Experimental results

Measurements on Co2FeSi (film, Fe site with 8 Co nearest neighbours, L21 or B2 ordered epitaxial (111) film 50 nm on Ge, for Fe) yield a hyperfine field of 32 T. Measurements on FeNi3 (component of multiphase Ni0.75Fe0.25Si2 sample, for Fe, 298 K) yield a hyperfine field of 27 T. By experiment, one obtains for La2Fe14B (average over Fe sites, for Fe, 4.2 K) a hyperfine field of 34 T. By experiment, one obtains for Mn0.5Mg0.5Fe2O4 (polycrystal, single unresolved sextet; approximate composition, for Fe, 77 K) a hyperfine field of 51 T. By experiment, one obtains for Gd2Fe14B (8j2 site, for Fe, 85 K) a hyperfine field of 40 T. Measurements on Ni (dilute 111In probe on substitutional bulk site, extrapolated to 0 K, for In, 0 K) yield a hyperfine field of 7.2 T. Measurements on Fe3O4 (powder, magnetite, sextet with isomer shift 0.67 mm/s, airborne particles, for Fe) yield a hyperfine field of 46 T. Measurements on Gd2Fe14B (4c site, for Fe, 85 K) yield a hyperfine field of 31 T.